Reported measurements

As measured, HfSiO4 (423 to 1573 K) is found to have a linear thermal expansion coefficient of 3.6 10⁻⁶/K. HgTe (F-43m, zincblende, 300 K) was studied experimentally, and its linear thermal expansion coefficient equals 4 10⁻⁶/K.